Laboratory data

Researchers measured Pb3O4 (at 671 nm, minium, tetragonal) and found that its refractive index is 2.4. When SiO2 (amorphous, film, thermal oxide grown at 700 C on Si(111)) is measured, the refractive index is 1.4767. Researchers measured NaAlSi3O8 (P-1, at 589 nm, low-temperature albite, middle principal value) and found that its refractive index is 1.531. When Na2SiO3(H2O)8 (at 589 nm, least principal value) is measured, the refractive index is 1.457. Researchers measured NH4H2AsO4 (at 589.3 nm, tetragonal, paraelectric, along c) and found that its refractive index is 1.5217. Researchers measured SiO2 (amorphous, at 3500 nm, fused silica) and found that its refractive index is 1.406. Researchers measured Mn7SbAsO12 (at 589 nm, manganostibite, middle principal value) and found that its refractive index is 1.95. When Mg6Al2(CO3)(OH)16(H2O)4 (P63/mmc, at 589 nm, manasseite, in the basal plane) is measured, the refractive index is 1.524. Researchers measured CaNi(CN)4(H2O)5 (at 646 nm, orthorhombic, greatest principal value) and found that its refractive index is 1.632. When BaAl2Si2O8 (at 671 nm, paracelsian, middle principal value) is measured, the refractive index is 1.5793. Researchers measured BaBr2(H2O)2 (at 589 nm, monoclinic, greatest principal value) and found that its refractive index is 1.744. When Na3AlF6 (film, cryolite, approximate, at midpoint of transparency range) is measured, the refractive index is 1.35.